Reported measurements

TlBr | measured | Grüneisen parameter 2.76
Al2O3 (polycrystal) | measured | Grüneisen parameter 1.34
Pt | measured | Grüneisen parameter 2.4
Co (P63/mmc, hcp, 293 K) | measured | Grüneisen parameter 2.1